| compound | Curie temperature [K], measured |
|---|---|
| LaCo12B6 (R-3m, SrNi12B6 type) | 160 |
| Ni3Al (Pm-3m, polycrystal, Cu3Au type, annealed Ni75Al25) | 38.5 |
| Er0.7Pr0.3 (polycrystal) | 34.5 |
| MnFe0.87Ni0.08P0.51Si0.45B0.04 (P-62m, polycrystal, Fe2P type, first-order transition, in 1 T field) | 298 |